Laboratory data

AlN (hexagonal) by measurement -> linear thermal expansion coefficient 5.3 10⁻⁶/K